Measured properties

Q: What formation enthalpy has been measured for LiOH (SnO type, 298 K)?
A: -487.6 kJ/mol.

Q: What formation enthalpy has been measured for TlF (298 K)?
A: -324.7 kJ/mol.

Q: What formation enthalpy has been measured for MnS (298 K)?
A: -207.1 kJ/mol.

Q: What formation enthalpy has been measured for NH4HSO4?
A: -1024 kJ/mol.

Q: What formation enthalpy has been measured for ZrCl3 (P-3m1, trigonal, 298 K)?
A: -714.2 kJ/mol.

Task: give the experimental result for CaTiSiO5 (titanite).
Answer: formation enthalpy -2598 kJ/mol

Q: What formation enthalpy has been measured for Na3AlF6 (cryolite, 298 K)?
A: -3307.6 kJ/mol.

Task: give the experimental result for MnO2 (298 K).
Answer: formation enthalpy -521.26 kJ/mol

Task: give the experimental result for Al2(SO4)3(H2O)18 (298 K).
Answer: formation enthalpy -8878.9 kJ/mol

Q: What formation enthalpy has been measured for Hg(CNO)2?
A: 267.7 kJ/mol.

Q: What formation enthalpy has been measured for CaI2 (298 K)?
A: -537 kJ/mol.

Task: give the experimental result for UOBr3 (298.15 K).
Answer: formation enthalpy -954 kJ/mol

Q: What formation enthalpy has been measured for Ce2O3 (298 K)?
A: -1821.3 kJ/mol.

Q: What formation enthalpy has been measured for ZnCO3 (298.15 K)?
A: -812.78 kJ/mol.

Task: give the experimental result for Tb2O3 (Ia-3, C-type cubic (bixbyite), 298 K).
Answer: formation enthalpy -1870 kJ/mol

Q: What formation enthalpy has been measured for RbCl (298 K)?
A: -430.86 kJ/mol.